Experimental results

As measured, MgSO4(H2O)7 (epsomite, 298 K) is found to have a density of 1.677 g/cm³.

Th(PO3)4 (orthorhombic, 289 K) was studied experimentally, and its density equals 4.08 g/cm³.

As measured, Fe3C (orthorhombic) is found to have a density of 7.67 g/cm³.

V3N (hexagonal) was studied experimentally, and its density equals 5.98 g/cm³.